GaSb (at 5000 nm, cubic) by measurement -> refractive index 3.8
GaP (at 600 nm, cubic, -43m) by measurement -> refractive index 3.3
LiNbO3 (at 780 nm, congruent, as-grown, in the basal plane, 298 K) by measurement -> refractive index 2.2
ZnS (at 4000 nm, Irtran 2, 298 K) by measurement -> refractive index 2.2